{"formula": "Fe0.911Co0.089", "source": "lab-measured", "Curie temperature [K]": 1124}
{"formula": "TlCr5Te7.8 (approximate value)", "source": "lab-measured", "Curie temperature [K]": 150}
{"formula": "Nd0.5Sr0.5MnO3 (ceramic, approximate value)", "source": "lab-measured", "Curie temperature [K]": 250}
{"formula": "MgFe2O4 (ferrimagnetic)", "source": "lab-measured", "Curie temperature [K]": 713}
{"formula": "Li1.05Fe0.85Ti1.1O4 (spinel, annealed)", "source": "lab-measured", "Curie temperature [K]": 320}
{"formula": "Er6Mn23", "source": "lab-measured", "Curie temperature [K]": 415}
{"formula": "Gd3Co0.4Fe4.2Ge0.4O12", "source": "lab-measured", "Curie temperature [K]": 470}
{"formula": "NdZn2", "source": "lab-measured", "Curie temperature [K]": 24}
{"formula": "Fe16N2 (film, (110) film on InGaAs(001))", "source": "lab-measured", "Curie temperature [K]": 813}
{"formula": "Yb14MnBi11 (I41/acd, powder, Ca14AlSb11 type)", "source": "lab-measured", "Curie temperature [K]": 60}
{"formula": "NdIr2", "source": "lab-measured", "Curie temperature [K]": 12}
{"formula": "SmCo2Fe2B", "source": "lab-measured", "Curie temperature [K]": 768}
{"formula": "Ba2MnReO6", "source": "lab-measured", "Curie temperature [K]": 105}
{"formula": "BaNi2Ga7Fe9O27 (P63/mmc, W-type)", "source": "lab-measured", "Curie temperature [K]": 418}
{"formula": "CrO2 (tetragonal, rutile type)", "source": "lab-measured", "Curie temperature [K]": 386}
{"formula": "Co2ZrAl (Fm-3m, polycrystal, L21 Heusler)", "source": "lab-measured", "Curie temperature [K]": 194}
{"formula": "YTiO3 (ferromagnetic)", "source": "lab-measured", "Curie temperature [K]": 29}
{"formula": "CoCr2O4", "source": "lab-measured", "Curie temperature [K]": 97}
{"formula": "Cr2Te3 (film, 11.2 nm thick, CVD on mica)", "source": "lab-measured", "Curie temperature [K]": 180}
{"formula": "La0.7Ca0.2Sr0.1MnO3 (in 10 kOe field)", "source": "lab-measured", "Curie temperature [K]": 311.5}
{"formula": "CeRh3B2", "source": "lab-measured", "Curie temperature [K]": 115}
{"formula": "Ni2MnGa (Heusler)", "source": "lab-measured", "Curie temperature [K]": 379}
{"formula": "Tb1.98Y1.02Fe5O12 (Ia-3d, garnet, approximate, ferrimagnetic ordering)", "source": "lab-measured", "Curie temperature [K]": 560}
{"formula": "DyAl2 (in a field of 19 kOe)", "source": "lab-measured", "Curie temperature [K]": 70}